Values from experiment

[measured] Al (along [100], 293 K): longitudinal speed of sound = 6.29 km/s
[measured] MnO (Fm-3m, rock salt, Hill average from single-crystal constants, 303 K): longitudinal speed of sound = 6.828 km/s